{"formula": "CeRh2Ge2 (I4/mmm, ThCr2Si2 type)", "source": "measured", "unit cell": "a = 4.15 Å, c = 10.468 Å"}
{"formula": "CaAl2Si2O8 (anorthite (triclinic, ordered), mineral, under 10% albite)", "source": "measured", "unit cell": "a = 8.18 Å, b = 12.88 Å, c = 14.17 Å"}